Reported measurements

compound, source, band gap [eV]
"Cu3SbSe4 (I-42m, direct, approximate)", experimental, 0.3
"GaP (indirect, X minimum, 298 K)", experimental, 2.27